Values from experiment

Tb (moments in hexagonal plane, below Curie temperature; helical phase at higher temperature) by measurement -> magnetic order ferromagnetic
ScMnO3 (P63cm, hexagonal, noncollinear) by measurement -> magnetic order antiferromagnetic
(Nd0.5Dy0.5)2Fe14B by measurement -> magnetic order ferrimagnetic
Pr1.5Ce0.5Sr2Cu2NbO10 (Cu sublattice, with weak ferromagnetism below 130 K) by measurement -> magnetic order antiferromagnetic
FeCl2 (metamagnet, ferromagnetic planes coupled antiferromagnetically, zero field) by measurement -> magnetic order antiferromagnetic
CeRhGe (Pnma, TiNiSi type) by measurement -> magnetic order antiferromagnetic
NiMnF6 (R-3, LiSbF6 type) by measurement -> magnetic order ferromagnetic
DySb (1.5 K) by measurement -> magnetic order antiferromagnetic